composition	Grüneisen parameter (experimental)
Pb	2.6